compound & method & density [g/cm³] \\
\hline
Al(OH)3 (nordstrandite) & experiment & 2.436 \\
S (orthorhombic, 298 K) & experiment & 2.065 \\
YVO4 (I41/amd, zircon) & experiment & 4.23 \\
K3Cu(NO2)5 (Pnma) & experiment & 2.46 \\
Sn5Te3O7 & experiment & 7.34 \\
Cu5FeS4 (low bornite, orthorhombic, X-ray density) & experiment & 5.03 \\
K2Te & experiment & 2.52 \\
Mg3NF3 (Pm-3m, powder, cubic, X-ray density) & experiment & 3.18 \\
MgCl2 (R-3m, chloromagnesite, calculated from cell) & experiment & 2.339 \\
Tl4SnS3 (tetragonal) & experiment & 7.84 \\
U & experiment & 18.9 \\
CdInSe2 (tetragonal (β)) & experiment & 4.97 \\